composition & method & saturation moment per atom [μB] \\
\hline
Fe0.5Co0.5 (film, layers in FeCo/Mn/FeCo trilayer, saturating field 1 T) & experiment & 2.4 \\
Pr2Co7Fe10 (293 K) & experiment & 1.76 \\